Measured properties

Sc (column labelled Cv in source, 298 K) by measurement -> heat capacity 25.5 J/(mol K)
BaWO4 (298 K) by measurement -> heat capacity 133.8 J/(mol K)
Sn (β, 293 K) by measurement -> heat capacity 26.83 J/(mol K)
NH4B5O8(H2O)4 (301.2 K) by measurement -> heat capacity 359.4 J/(mol K)
Co (hexagonal) by measurement -> heat capacity 24.4 J/(mol K)
PbO2 (298 K) by measurement -> heat capacity 62.3 J/(mol K)
ZnO (P63mc, zincite, 298 K) by measurement -> heat capacity 40.25 J/(mol K)
VN (298.15 K) by measurement -> heat capacity 38.02 J/(mol K)
Ir (Fm-3m, fcc) by measurement -> heat capacity 25 J/(mol K)
C (amorphous, 293 K) by measurement -> heat capacity 8.7 J/(mol K)
Fe (approximate, constant pressure) by measurement -> heat capacity 26.3 J/(mol K)
Bi (mean over 0-100 C, 273 to 373 K) by measurement -> heat capacity 26 J/(mol K)
SnS (298 K) by measurement -> heat capacity 49.26 J/(mol K)
Ca (mean over 0 to 100 C, 273 to 373 K) by measurement -> heat capacity 24.8 J/(mol K)
K (298 K) by measurement -> heat capacity 29.6 J/(mol K)
Bi (mean over range, 282 to 375 K) by measurement -> heat capacity 26.1 J/(mol K)